Si0.75Ge0.25 (unstrained, for Ge) | lab-measured | activation energy of diffusion 4.1 eV
Th (α, for H, 573 to 1173 K) | lab-measured | activation energy of diffusion 0.4228 eV